Pb was studied experimentally, and its work function equals 4.1 eV.

As measured, LaB6 ((111) face, effective work function, bulk B/La = 5.86, 1600 K) is found to have a work function of 2.9 eV.